Reported measurements

Researchers measured KNbO3 (orthorhombic (mm2), r33, unclamped) and found that its Pockels coefficient is 64 pm/V.
Researchers measured NH4Cl (cubic (23), r41, 77 K) and found that its Pockels coefficient is 1.5 pm/V.
Researchers measured LiNbO3 (at 633 nm, r13, low frequency 10 kHz, 293 K) and found that its Pockels coefficient is 9.6 pm/V.
Researchers measured ZnTe (at 590 nm, zincblende, r41, unclamped) and found that its Pockels coefficient is 4.45 pm/V.
Researchers measured LiTaO3 (at 633 nm, trigonal 3m, r13, unclamped) and found that its Pockels coefficient is 8.4 pm/V.
When LiNbO3 (at 1047 nm, r33, unclamped, congruent, 298 K) is measured, the Pockels coefficient is 24.6 pm/V.
When SiO2 (quartz, r41, clamped) is measured, the Pockels coefficient is 0.1 pm/V.
When CdS (at 1150 nm, hexagonal 6mm, r51) is measured, the Pockels coefficient is 2 pm/V.
When CdS (at 633 nm, hexagonal (6mm), r13, clamped) is measured, the Pockels coefficient is 1.1 pm/V.
Researchers measured GaAs (at 10600 nm, cubic -43m, r41, clamped (high frequency)) and found that its Pockels coefficient is 1.5 pm/V.
Researchers measured LiTaO3 (at 633 nm, trigonal (3m), r33, unclamped) and found that its Pockels coefficient is 30 pm/V.
When LiTaO3 (at 632.8 nm, r33, unclamped, near-stoichiometric Li/Ta=0.992) is measured, the Pockels coefficient is 34.3 pm/V.
When Ba0.75Sr0.25Nb2O6 (at 632.8 nm, effective (ne/no)^3 r33 - r13, at 1 MHz) is measured, the Pockels coefficient is 38 pm/V.
When CdS (at 632.8 nm, combination r113 - r333, not a single component; photoconducting crystal) is measured, the Pockels coefficient is 2.7 pm/V.
When CdS (wurtzite, r13, unclamped, 546-633 nm) is measured, the Pockels coefficient is 1.1 pm/V.
When Sr0.75Ba0.25Nb2O6 (at 633 nm, tetragonal 4mm, rc = r33 - (no/ne)^3 r13, unclamped) is measured, the Pockels coefficient is 1410 pm/V.
When ZnSe (r41) is measured, the Pockels coefficient is 2.13 pm/V.
Researchers measured Ba2NaNb5O15 (at 633 nm, r23, at zero frequency) and found that its Pockels coefficient is 13 pm/V.
When Sr0.75Ba0.25Nb2O6 (at 633 nm, effective rc = r33-(n1/n3)^3 r13, clamped) is measured, the Pockels coefficient is 1090 pm/V.
When NaNO2 (at 546 nm, r42, unclamped) is measured, the Pockels coefficient is -3 pm/V.
When SiO2 (at 633 nm, α-quartz, r41, adiabatic, about 10 kHz) is measured, the Pockels coefficient is 0.23 pm/V.
Researchers measured LiNbO3 (at 633 nm, r222 (r22), clamped, absolute value, congruent, 298 K) and found that its Pockels coefficient is 3.9 pm/V.
When HgS (at 630 nm, cinnabar, r41) is measured, the Pockels coefficient is 1.4 pm/V.
When KH2PO4 (r63, clamped, magnitude (sign given as negative)) is measured, the Pockels coefficient is 8.15 pm/V.
When KNbO3 (perovskite, orthorhombic mm2, r33) is measured, the Pockels coefficient is 64 pm/V.
Researchers measured SiC (F-43m, film, at 633 nm, 3C (beta, zincblende), r41, n-type epitaxial film, 10 ms pulses, 298 K) and found that its Pockels coefficient is 2.7 pm/V.
Researchers measured LiNbO3 (trigonal, r33, congruent) and found that its Pockels coefficient is 30.8 pm/V.
When LiNbO3 (at 633 nm, r22 clamped, absolute value, congruent, doped 1.5 mol% ZrO2, 298 K) is measured, the Pockels coefficient is 3.5 pm/V.
Researchers measured GaAs (at 1150 nm, r41, unclamped) and found that its Pockels coefficient is 1.43 pm/V.
When LiNbO3 (at 633 nm, r51, unclamped (low frequency)) is measured, the Pockels coefficient is 32 pm/V.
Researchers measured Ba2NaNb5O15 (at 633 nm, r33, clamped (high frequency)) and found that its Pockels coefficient is 29 pm/V.
When Sn2P2S6 (at 633 nm, r111, unclamped (free), 298 K) is measured, the Pockels coefficient is 174 pm/V.